BiFeO3 (ceramic, rhombohedral, sextet 2, spin-modulated structure, for Fe, 298 K) was studied experimentally, and its hyperfine field equals 491.53 kOe.
As measured, Y2.9Ca0.2Fe4.9Sb0.1O12 (garnet, octahedral site, for Sb, 100 K) is found to have a hyperfine field of 267 kOe.
Ca2MnO4 (119Sn4+ dopant nucleus, approximate saturation value, for Sn) was studied experimentally, and its hyperfine field equals 38 kOe.
As measured, CuFeS2 (chalcopyrite, tetragonal, for Fe, 80 K) is found to have a hyperfine field of 365 kOe.
Co2MnSn (Heusler, for Sn, 4.2 K) was studied experimentally, and its hyperfine field equals 107 kOe.
As measured, Pr (maximum of sinusoidally modulated field, ordered half of spins, for Pr, 4.2 K) is found to have a hyperfine field of 860 kOe.
La0.6Sr0.4FeO3 (R-3c, rhombohedral, Fe(3-x)+ sextet 2, oxygen-deficient, quenched in CO/CO2 90:10, for Fe, 298 K) was studied experimentally, and its hyperfine field equals 504.1 kOe.
Fe0.99Ir0.01 (at 193Ir in iron metal, for Ir) was studied experimentally, and its hyperfine field equals 1430 kOe.
Y3Fe4.57Cr0.43O12 (garnet, octahedral a-site, zero external field, for Cr, 4.2 K) was studied experimentally, and its hyperfine field equals 327.4 kOe.
As measured, Cr1.4Fe0.6O3 (R-3c, corundum, for Fe, 220 K) is found to have a hyperfine field of 296 kOe.
Fe0.97Os0.03 (for Os, 4.2 K) was studied experimentally, and its hyperfine field equals 1084 kOe.
Fe69SnCr10B20 (amorphous, most probable field of distribution, for Fe, 77 K) was studied experimentally, and its hyperfine field equals 185 kOe.